Experimental results

Researchers measured Pb(Zr0.53Ti0.47)O3 (film, effective thin-film e31,f; sputtered single-crystal film on MgO) and found that its piezoelectric coefficient e31 is -6.2 C/m².